- P4S3: formation enthalpy (measured) -154.81 kJ/mol
- Sn (gray, relative to white Sn): formation enthalpy (measured) -2 kJ/mol
- KBO2 (trigonal): formation enthalpy (measured) -982 kJ/mol
- PtBr2: formation enthalpy (measured) -97 kJ/mol
- FeS2 (298 K): formation enthalpy (measured) -178 kJ/mol
- KClO4 (298.15 K): formation enthalpy (measured) -432.8 kJ/mol
- NH4ClO4 (solid, 298 K): formation enthalpy (measured) -295 kJ/mol
- Fe2B (tetragonal): formation enthalpy (measured) -71.2 kJ/mol